Measured properties

BaEr2Se4 (CaFe2O4 type) | measured | unit cell a = 12.69 Å, b = 14.99 Å, c = 4.18 Å